Laboratory data

When ZnS (α (hexagonal)) is measured, the Debye temperature is 351 K. When KC8 (effective value for K atom vibrations only, stage 1 graphite intercalation compound, for K, in the basal plane) is measured, the Debye temperature is 173 K. When Hg (solid, measured at about half the Debye temperature) is measured, the Debye temperature is 100 K. When Th (low-temperature limit, calorimetric) is measured, the Debye temperature is 160 K. When Au (cubic, elastic, 0 K) is measured, the Debye temperature is 161.74 K. When GaAs (calorimetric, 350 K) is measured, the Debye temperature is 364 K. Researchers measured Sb (from liquid-helium-range heat capacity, calorimetric) and found that its Debye temperature is 211 K. When FeS2 (from elastic constants at ordinary temperatures, elastic) is measured, the Debye temperature is 696 K. Researchers measured La (effective value at T near half the Debye temperature, calorimetric) and found that its Debye temperature is 130 K. When As2O3 (from measurements near half the Debye temperature) is measured, the Debye temperature is 140 K. Researchers measured Ge (low-temperature limit, calorimetric) and found that its Debye temperature is 366 K. Researchers measured Sc (determined at low temperature) and found that its Debye temperature is 359 K. Researchers measured Ca3Al2Si3O12 (elastic, 298 K) and found that its Debye temperature is 819 K. Researchers measured C (diamond, approximate value) and found that its Debye temperature is 2000 K. When Al (chosen to fit specific heat at 100-300 K, calorimetric, 100 to 300 K) is measured, the Debye temperature is 390 K. When SrF2 (Fm-3m, fluorite, Hill average of single-crystal constants, elastic, 298 K) is measured, the Debye temperature is 374.7 K. Researchers measured Dy2S3 (α) and found that its Debye temperature is 370 K. When SrF2 (cubic) is measured, the Debye temperature is 378 K. Researchers measured Be and found that its Debye temperature is 925 K. When Ba8In15.5Ge30.5 (calorimetric) is measured, the Debye temperature is 203 K. When Pt (Fm-3m, fcc) is measured, the Debye temperature is 233 K. Researchers measured EuS (Fm-3m, cubic) and found that its Debye temperature is 280 K. When Ge (low-temperature limit, calorimetric) is measured, the Debye temperature is 370 K. When CuGaSe2 (I-42d, chalcopyrite) is measured, the Debye temperature is 239 K. Researchers measured LiCl (elastic) and found that its Debye temperature is 391 K. When Fe2SiO4 (Pnma, olivine, approximate value, calorimetric) is measured, the Debye temperature is 700 K. When BN (F-43m, zincblende) is measured, the Debye temperature is 1700 K. Researchers measured CaF2 (Fm-3m, fluorite, Hill average of single-crystal constants, elastic, 295.5 K) and found that its Debye temperature is 509.7 K. Researchers measured Mn and found that its Debye temperature is 410 K. Researchers measured Au (low temperature limit) and found that its Debye temperature is 165 K. When Mn0.95V0.05O (Fm-3m, NaCl type, defective oxygen sublattice) is measured, the Debye temperature is 358 K. Researchers measured Ca (from heat capacity near half the Debye temperature, calorimetric) and found that its Debye temperature is 230 K.